Researchers measured (NH4)2OsCl6 (69.6 keV line of 189Os, relative to 189Ir metal source, for Os) and found that its isomer shift is 0.043 mm/s.
When Fe3O4 (against metallic Fe; Fe3+ A + B sites, for Fe, 77 K) is measured, the isomer shift is 0.44 mm/s.
When RbFe(SO4)2(H2O)12 (relative to Fe metal, for Fe, 87 K) is measured, the isomer shift is 0.47 mm/s.
Researchers measured La2CuO4 (ceramic, orthorhombic, relative to Fe metal; dilute 57Fe probe on Cu site, for Fe, 298 K) and found that its isomer shift is 0.3 mm/s.
When Fe2O3 (R-3c, hematite, relative to alpha-Fe, hematite in coal fly ash, possibly impure, for Fe, 298 K) is measured, the isomer shift is 0.34 mm/s.
When Gd2O3 (monoclinic, first of three Gd sites, relative to 155Eu/154SmPd3 source at 12 K, for Gd, 12 K) is measured, the isomer shift is 0.45 mm/s.
When CaFe3Si2O8(OH) (ilvaite, relative to iron metal; averaged Fe(II,III) on A site, for Fe, 610 K) is measured, the isomer shift is 0.35 mm/s.
When Fe2O3 (powder, α (hematite), relative to α-Fe; residual phase in ZnO+5 at.% Fe2O3 ball-milled 16 h, for Fe, 298 K) is measured, the isomer shift is 0.38 mm/s.